Measured properties

SrFeO3 (perovskite, relative to alpha-Fe, for Fe, 4.2 K) by measurement -> isomer shift 0.11 mm/s
Mg2SnS4 (relative to BaSnO3 source at room temperature, for Sn, 77 K) by measurement -> isomer shift 1.08 mm/s
Fe2.34Mg0.49O4 (powder, maghemite, relative to alpha-Fe, octahedral B site, for Fe, 20 K) by measurement -> isomer shift 0.46 mm/s
Fe3.15Ni17.85Sn2B6 (polycrystal, τ, site III, relative to 57Co(Rh), for Fe, 300 K) by measurement -> isomer shift 0.03 mm/s
SnBrF (against alpha-Sn, for Sn, 80 K) by measurement -> isomer shift 1.54 mm/s
FeN0.102 (austenite (fcc), vs α-Fe at RT; Fe with no N in first or second shell; ordered-structure fit, for Fe) by measurement -> isomer shift -0.11 mm/s
Na2WO4 (against W metal at 10 K, 100.1 keV transition, for W, 10 K) by measurement -> isomer shift -0.022 mm/s
SnF2 (monoclinic, relative to alpha-Sn, for Sn) by measurement -> isomer shift 1.45 mm/s
Fe2(PO4)O (Pnma, α, Fe(II) site, relative to α-iron, for Fe, 220.5 K) by measurement -> isomer shift 1.148 mm/s
FePO4 (P3121, α, relative to α-iron, for Fe, 35 K) by measurement -> isomer shift 0.36 mm/s
FeSb2O4 (Fe2+, relative to metallic iron at 298 K, synthetic, for Fe, 298 K) by measurement -> isomer shift 1.08 mm/s
BaFe11MnO19 (hexaferrite, 4f1 site, relative to alpha-Fe, for Fe, 80 K) by measurement -> isomer shift 0.2 mm/s
IrMnSn (relative to BaSnO3 source at room temperature, for Sn, 293 K) by measurement -> isomer shift 1.47 mm/s
FeSi2 (α, relative to alpha-Fe; doublet with 0.47 mm/s splitting, for Fe) by measurement -> isomer shift 0.23 mm/s
Rb2TeCl6 (relative to ZnTe, 125Sb(Cu) source, for Te, 78 to 80 K) by measurement -> isomer shift 1.66 mm/s
Fe0.958C0.042 (bct martensite, relative to iron; Fe first-nearest neighbour to C, for Fe, 298 K) by measurement -> isomer shift -0.03 mm/s
Zn0.45Fe2.55O4 (powder, spinel, relative to alpha-Fe at room temperature, tetrahedral A site, for Fe, 298 K) by measurement -> isomer shift 0.28 mm/s
Cu2SnTe3 (relative to ZnTe, for Te, 130 K) by measurement -> isomer shift 0.24 mm/s
FeCO3 (siderite, relative to Fe metal, for Fe) by measurement -> isomer shift 1.23 mm/s
Fe4.2Co0.1Ni4.7S8 (pentlandite, centre shift vs Fe, octahedral Fe2+, for Fe, 298 K) by measurement -> isomer shift 0.65 mm/s
FeTiO3 (ilmenite, Fe2+, relative to Fe foil, for Fe) by measurement -> isomer shift 1.07 mm/s
Gd (155Gd 87 keV line, absorber relative to SmF3 source, for Gd) by measurement -> isomer shift -0.66 mm/s
Fe2.625Cr0.375Al0.5Si0.5 (relative to alpha-Fe; Fe with 7 Fe nearest neighbours (disorder component), for Fe, 298 K) by measurement -> isomer shift 0.023 mm/s
YbCl3(H2O)6 (172Yb 78.70 keV, against 172Lu in Lu metal source at 4.2 K, for Yb, 4.2 K) by measurement -> isomer shift 0.22 mm/s